Measured properties

| composition | heat capacity [cal/(mol K)], lab-measured |
|---|---|
| MgCl2(H2O)4 (298 K) | 57.7 |
| KF (298 K) | 11.73 |
| Na (bcc, 293 K) | 6.74 |
| FeSO4(H2O)7 (mean over range, 292 to 320 K) | 96.2 |
| PtS2 (298 K) | 15.748 |
| Er (P63/mmc, hcp, 298 K) | 6.73 |
| Ga2O3 (298 K) | 22.433 |
| NaAlSi2O6(H2O) (analcite, 298 K) | 50.17 |